Laboratory data

GaP (acceptor, Ga site, for Cd) by measurement -> defect level above the valence band 94.3 meV
GaP (acceptor, Ga site, low concentration, for Cd) by measurement -> defect level above the valence band 102 meV
InSb (shallow acceptor, ground state, zero-field intercept, for Cd) by measurement -> defect level above the valence band 8.1 meV
ZnO (film, acceptor, shallower of two in As-doped film, for As) by measurement -> defect level above the valence band 115 meV
GaAs (acceptor, on As site, for C) by measurement -> defect level above the valence band 26.6 meV
GaP (for Cu) by measurement -> defect level above the valence band 500 meV
CdTe (acceptor, tentative assignment, for Cd vacancy-2Al complex) by measurement -> defect level above the valence band 52.1 meV
In0.53Ga0.47As (shallow acceptor, for Hg) by measurement -> defect level above the valence band 68 meV